Laboratory data

In the laboratory, Si (mean of several published measurements, for Al) shows an activation energy of diffusion of 3.3 eV.

According to lab measurements, Si (intrinsic, via donor (positively charged) point defects, for B) has an activation energy of diffusion of 3.5 eV.